Measured properties

Measurements on Ag (Fm-3m, fcc) yield a Poisson's ratio of 0.38.
By experiment, one obtains for La (P63/mmc, A3 (hexagonal)) a Poisson's ratio of 0.288.
By experiment, one obtains for ZrB2 (P6/mmm, AlB2 type) a Poisson's ratio of 0.144.
Measurements on W (isotropic average from single-crystal elastic constants, 473 K) yield a Poisson's ratio of 0.281.
By experiment, one obtains for NaCl (isotropic aggregate average, 450 K) a Poisson's ratio of 0.262.
By experiment, one obtains for LiNbO3 a Poisson's ratio of 0.25.
By experiment, one obtains for Cu (polycrystal, recrystallised electrolytic copper, 293 K) a Poisson's ratio of 0.35.
Measurements on Nb4AlC3 (413 MAX phase, along c) yield a Poisson's ratio of 0.15.
By experiment, one obtains for Sm0.58Y0.42S (Fm-3m, NaCl type, transverse strain along [001], along [110]) a Poisson's ratio of -0.195.
Measurements on SiC (β, cubic) yield a Poisson's ratio of 0.192.
Measurements on Zr0.83Ce0.17O2 (P42/nmc, ceramic, tetragonal) yield a Poisson's ratio of 0.322.
Measurements on SiO2 (amorphous, fused silica optical fiber) yield a Poisson's ratio of 0.17.